composition, source, saturation moment per atom [μB]
"Ni (Fm-3m, A1)", lab-measured, 0.58
GdCo5, lab-measured, 0.217
"Lu2Co17 (P63/mmc, Th2Ni17 type, 4.2 K)", lab-measured, 1.44
"ErFe10Si2 (I4/mmm, ThMn12 type, 293 K)", lab-measured, 0.938
Nd2Co9.8Fe4.2B (293 K), lab-measured, 1.69
La0.75Ca0.25MnO3 (perovskite), lab-measured, 0.626
"MnCoGe (Pnma, TiNiSi type, approximate)", lab-measured, 1.38
Lu2Fe14B (4.2 K), lab-measured, 1.66
"La0.60Sr0.40Fe0.15Mn0.85O3 (perovskite, maximum field 2 T, 10 K)", lab-measured, 0.5772
"CoS2 (along [111], 2 K)", lab-measured, 0.309
"Dy0.33Ho0.33Er0.33Ni (Pnma, polycrystal, FeB type, approximate; sample has minor impurity phases, 5 K)", lab-measured, 4.32
Nd3Co11Ni2B2, lab-measured, 0.956
"Ho1.162Fe4B4 (magnetisation in 1.8 T, 4.2 K)", lab-measured, 0.6
Dy (extrapolated to 0 K), lab-measured, 10.2
"Sm3Fe24.0Cr5.0 (C2/m, powder, 298 K)", lab-measured, 0.919
Y2Co14B (4.2 K), lab-measured, 1.16
Fe0.475Co0.475Mn0.05, lab-measured, 2.43
Cu2MnAl (0 K), lab-measured, 1.02
Fe0.67Co0.33Si, lab-measured, 0.11
Gd (printed per Gd atom), lab-measured, 7.5
"BaNiFe17O27 (W-type hexaferrite, 0 K)", lab-measured, 0.485
Fe0.91Co0.09Si, lab-measured, 0.035
"Tm (hcp, along c, 0 K)", lab-measured, 7.14
"NdFe10SiC0.5 (spontaneous magnetization, 4.2 K)", lab-measured, 1.4
CoPt (tetragonal), lab-measured, 1.18
"MnAs (extrapolated to 0 K, 0 K)", lab-measured, 1.7
"Ba2Co2Fe12O22 (Y-type hexaferrite, 0 K)", lab-measured, 0.258
Fe80P10B10 (amorphous), lab-measured, 1.64
Ni2MnIn, lab-measured, 1.1
"NdFe10V2 (I4/mmm, ThMn12 type, 4.2 K)", lab-measured, 1.39
LaCo5H4.3 (moment per Co atom), lab-measured, 0.15
Li0.5Fe0.5Rh2O4 (spinel), lab-measured, 0.014